Reported measurements

formula, source, hole mass [m_e]
"GaSb (F-43m, zincblende, B parallel to [100], heavy holes, 30 K)", experimental, 0.29
"AlSb (F-43m, zincblende, heavy holes, 300 K)", experimental, 0.5
GaAs (heavy holes), experimental, 0.35
"Pb0.25Sn0.75Te (6.5e+20 carriers per cm³, electric susceptibility mass, p-type, 77 K)", experimental, 0.316
"InP (n-type, light holes)", experimental, 0.12
"Si (diamond, heavy holes)", experimental, 0.54
"PbTe (Fm-3m, rock-salt, longitudinal)", experimental, 0.3
"Ge (magnetic field along [001], unirradiated, heavy holes, 4.2 K)", experimental, 0.28
"InSb (F-43m, zincblende, light holes, 4.2 K)", experimental, 0.0149
GaSb, experimental, 0.28
"CrSi2 (P6222, C40, in the basal plane)", experimental, 3
"CuInSe2 (I-42d, chalcopyrite, light holes)", experimental, 0.092